Values from experiment

Experiments find that (NH4)3PMo12O40 (9.20 um particles, for Cs) has an activation energy of diffusion of 47 kJ/mol.

Experiment gives Cr0.047Ni0.953 (polycrystal, for Ni, 1223 to 1473 K) an activation energy of diffusion of 280 kJ/mol.